Measured properties

As measured, Zn (hcp, for Zn-Zn) is found to have a bond length of 2.65 Å.

As measured, AuF3 (shorter of two Au-F distances, for Au-F) is found to have a bond length of 1.92 Å.

CoAs3 (Im-3, skutterudite, shorter edge of pnicogen ring, for As-As) was studied experimentally, and its bond length equals 2.478 Å.

RbBr (for Rb-Br, 298 K) was studied experimentally, and its bond length equals 3.427 Å.

As measured, NdOF (CaF2 type, for Nd-(O,F)) is found to have a bond length of 2.423 Å.

EuErCuS3 (Pnma, Eu2CuS3 type, average over coordination polyhedron, for Eu-S) was studied experimentally, and its bond length equals 3.06 Å.

CaGaN (P4/nmm, for Ga-N) was studied experimentally, and its bond length equals 1.86 Å.

Si2N2O (for Si-N) was studied experimentally, and its bond length equals 1.72 Å.

SrNdMnO4 (I4/mmm, K2NiF4 type, four short bonds of elongated octahedron, for Mn-O) was studied experimentally, and its bond length equals 1.89 Å.

Cu2P2O7 (α, mean over all PO4 tetrahedra, for P-O) was studied experimentally, and its bond length equals 1.538 Å.

As measured, Fe0.87Ca1.13SiO4 (Pnma, olivine, mean Si-O distance, for Si-O, 297 K) is found to have a bond length of 1.629 Å.

As measured, Na8Al6Si6O24Cl2 (sodalite, for Na-O) is found to have a bond length of 2.372 Å.

As measured, In2FeS4 (spinel, for In-S) is found to have a bond length of 2.57 Å.

K2PbCu(NO2)6 (for Cu-N) was studied experimentally, and its bond length equals 2.111 Å.

As measured, Co2SnO4 (Fd-3m, spinel, for Co-O) is found to have a bond length of 2.15 Å.

As measured, NaCaNb2O6F (Fd-3m, pyrochlore, for Nb-O) is found to have a bond length of 1.95 Å.

NpO2 (Fm-3m, fluorite, for Np-O) was studied experimentally, and its bond length equals 2.35 Å.

As measured, YBa2Cu3O7 (Y-O(3) distance, for Y-O) is found to have a bond length of 2.38 Å.

Cs2SnBr6 (for Sn-Br) was studied experimentally, and its bond length equals 2.64 Å.

TiCl4 (intramolecular bond in molecular crystal, for Ti-Cl) was studied experimentally, and its bond length equals 2.163 Å.

WO2 (distorted rutile, shorter of alternating metal-metal distances, for W-W) was studied experimentally, and its bond length equals 2.49 Å.

As measured, SiO2 (Cc, α-tridymite, Si1 site, mean over SiO4 tetrahedron, for Si-O) is found to have a bond length of 1.605 Å.

As measured, ZnTe (F-43m, zinc blende, for Zn-Te) is found to have a bond length of 2.643 Å.

As measured, Rb (Im-3m, bcc, for Rb-Rb, 78 K) is found to have a bond length of 4.854 Å.

As measured, BaTi0.94Ce0.06O3 (for Ti-O) is found to have a bond length of 2.017 Å.

Co2Ge4Tb3 (C2/m, for Tb-Co) was studied experimentally, and its bond length equals 2.913 Å.

Se (P21/c, α monoclinic, for Se-Se) was studied experimentally, and its bond length equals 2.34 Å.

As measured, Y(OH)2Cl (P21/m, 1s monoclinic Ln(OH)2Cl type, shortest Y-O distance, equatorial, for Y-O) is found to have a bond length of 2.31 Å.

CsTi(SO4)2(H2O)12 (alum, for Ti-O) was studied experimentally, and its bond length equals 2.028 Å.

As measured, Ti2O3 (R-3c, corundum type, for Ti-O) is found to have a bond length of 2.03 Å.

SbSI (Pnma, paraelectric (phase I), for Sb-I, 308 K) was studied experimentally, and its bond length equals 3.098 Å.

Ge3Rh5 (Ge3Rh5 type (oP16), for Rh-Rh) was studied experimentally, and its bond length equals 2.78 Å.